{"formula": "Li3.45Sn0.09Si0.36P0.55S4 (Li10GeP2S12 type, for Li)", "source": "measured", "activation energy of ionic conduction [kJ/mol]": 19}
{"formula": "NaF (for Na)", "source": "measured", "activation energy of ionic conduction [kJ/mol]": 216}
{"formula": "Na0.5Ni0.25Mn0.75O2 (ceramic, P2, 3-4% electronic contribution to conductivity at 300 C, for Na)", "source": "measured", "activation energy of ionic conduction [kJ/mol]": 26}
{"formula": "Zr0.85Nd0.3O2.15 (15 mol% Nd2O3, for O)", "source": "measured", "activation energy of ionic conduction [kJ/mol]": 104}
{"formula": "SrCe0.95Tb0.05O3 (in dry 5% H2 + 95% He, for H, 773 to 1173 K)", "source": "measured", "activation energy of ionic conduction [kJ/mol]": 54}
{"formula": "Ce0.9Sr0.1O1.9 (Fm-3m, fluorite, for O)", "source": "measured", "activation energy of ionic conduction [kJ/mol]": 77}
{"formula": "Li2(OH)Cl (on heating, for Li)", "source": "measured", "activation energy of ionic conduction [kJ/mol]": 53.7}
{"formula": "(ZrO2)0.971(Sc2O3)0.029 (ceramic, tetragonal, for O)", "source": "measured", "activation energy of ionic conduction [kJ/mol]": 62}
{"formula": "(ZrO2)0.9(Sm2O3)0.1 (for O)", "source": "measured", "activation energy of ionic conduction [kJ/mol]": 92}
{"formula": "Li2CdCl4 (polycrystal, above 270 °C, for Li)", "source": "measured", "activation energy of ionic conduction [kJ/mol]": 49}
{"formula": "LiScO2 (ceramic, previously reported value, for Li)", "source": "measured", "activation energy of ionic conduction [kJ/mol]": 101}
{"formula": "Li6PS5Cl (for Li)", "source": "measured", "activation energy of ionic conduction [kJ/mol]": 32}
{"formula": "NaI (extrinsic)", "source": "measured", "activation energy of ionic conduction [kJ/mol]": 59}
{"formula": "Li3PS4 (amorphous, 75Li2S-25P2S5 glass, ball-milled, for Li)", "source": "measured", "activation energy of ionic conduction [kJ/mol]": 34}
{"formula": "La10Si5AlO26.5 (P63/m, ceramic, apatite, 91.6% dense, for O)", "source": "measured", "activation energy of ionic conduction [kJ/mol]": 56}
{"formula": "NaAlSi3O8 (powder, low albite, cold-pressed powder, 10 kHz, ionic mechanism favoured but not proven, 673 to 1173 K)", "source": "measured", "activation energy of ionic conduction [kJ/mol]": 83}
{"formula": "Li9.42Si1.02P2.1S9.96O2.04 (LGPS type, for Li)", "source": "measured", "activation energy of ionic conduction [kJ/mol]": 23}
{"formula": "(ZrO2)0.9(Yb2O3)0.1 (fluorite, for O)", "source": "measured", "activation energy of ionic conduction [kJ/mol]": 82}
{"formula": "NaAl11O17 (P63/mmc, β-alumina, approximate value; actual composition variable, for Na, in the basal plane)", "source": "measured", "activation energy of ionic conduction [kJ/mol]": 16}
{"formula": "KCl (intrinsic, for K, 773 to 998 K)", "source": "measured", "activation energy of ionic conduction [kJ/mol]": 196}
{"formula": "Li9.54Si1.74P1.44S11.7Cl0.3 (LGPS type, for Li)", "source": "measured", "activation energy of ionic conduction [kJ/mol]": 23}
{"formula": "Li0.45La0.78Ce0.05ScO3 (ceramic, LaScO3-type perovskite, total conductivity (bulk plus grain boundary), nominal composition, for Li)", "source": "measured", "activation energy of ionic conduction [kJ/mol]": 82.9}
{"formula": "H3Mo12PO40(H2O)29 (for H)", "source": "measured", "activation energy of ionic conduction [kJ/mol]": 15.5}
{"formula": "Na4.2Y0.6Ge0.3Si2.7O9 (ceramic, Na5YSi4O12 type, grain part, glass-ceramic crystallized 1000 C 24 h, for Na)", "source": "measured", "activation energy of ionic conduction [kJ/mol]": 20.6}